formula & method & melting point [°C] \\
\hline
CsI5 (triclinic) & experiment & 73 \\
Ca5(PO4)3F (fluorapatite) & experiment & 1660 \\
MgTm (Pm-3m, CsCl type, incongruent, peritectic) & experiment & 761 \\
Cu3P (hexagonal) & experiment & 1023 \\
SnI4 & experiment & 143 \\
SrTiO3 & experiment & 2060 \\
Xe (solid, triple point) & experiment & -111.76 \\
Li3Tl & experiment & 447 \\
SbBr2.1Cl0.9 (liquidus minimum of solid solution) & experiment & 54 \\
B2O3 (crystalline) & experiment & 460 \\
Cs2O & experiment & 495 \\
K2O & experiment & 707 \\
Cu2Te & experiment & 1132 \\
ZnF2 & experiment & 872 \\
Ag11SnSb3S12 (congruent) & experiment & 647 \\
NaTbF4 (incongruent) & experiment & 789 \\